SrSi2 (cubic) by measurement -> density 3.35 g/cm³
Cd (P63/mmc, hexagonal, synthetic) by measurement -> density 8.65 g/cm³